- GeO2 (amorphous): bulk modulus (measured) 23 GPa
- Ti (293 K): bulk modulus (measured) 104 GPa
- Al (isothermal, 83 K): bulk modulus (measured) 79.294 GPa
- (Fe0.85Mn0.15)3Al2Si3O12 (Ia-3d, garnet, adiabatic, Hill average from single-crystal constants, 298 K): bulk modulus (measured) 176.33 GPa
- KF (Fm-3m, rocksalt, isothermal, from compiled compressibilities, 298 K): bulk modulus (measured) 30.5 GPa
- Ta4AlC3 (MAX phase): bulk modulus (measured) 261 GPa
- Hg2Cl2 (tetragonal, isothermal, Hill average of single-crystal constants, 298 K): bulk modulus (measured) 20.08 GPa
- Ho (hexagonal): bulk modulus (measured) 40.2 GPa
- Gd (P63/mmc, hcp, isothermal): bulk modulus (measured) 37 GPa
- NaNO3 (trigonal, Reuss value derived from single-crystal elastic constants, 293 K): bulk modulus (measured) 29.4 GPa
- BaO (isothermal, 298 K): bulk modulus (measured) 74.06 GPa
- Ca2.72Na1.28Al5.04Si6.96O24(CO3)0.68Cl0.32 (scapolite, linear P-V fit): bulk modulus (measured) 86 GPa
- ThC: bulk modulus (measured) 125 GPa
- Pb (298 K): bulk modulus (measured) 42.7 GPa
- Cu0.706Zn0.294 (polycrystal, 70/30 brass by weight, 293 K): bulk modulus (measured) 111.8 GPa
- Al2O3 (α, 298 K): bulk modulus (measured) 235 GPa